{"formula": "Cs3Ti2Br9", "source": "experimental", "melting point [°C]": 697}
{"formula": "CoSb3 (skutterudite, incongruent, peritectic decomposition, approximate)", "source": "experimental", "melting point [°C]": 873}
{"formula": "SrCl2SrF2", "source": "experimental", "melting point [°C]": 962}
{"formula": "Cr7C3 (P31c, hexagonal)", "source": "experimental", "melting point [°C]": 1780}
{"formula": "LiYF4 (tetragonal, Nd-doped laser crystal)", "source": "experimental", "melting point [°C]": 825}
{"formula": "KMnF3 (congruent)", "source": "experimental", "melting point [°C]": 1032}
{"formula": "Ni3Sn4 (monoclinic, incongruent)", "source": "experimental", "melting point [°C]": 795}
{"formula": "Al2O3 (sapphire, Ti-doped laser crystal)", "source": "experimental", "melting point [°C]": 2050}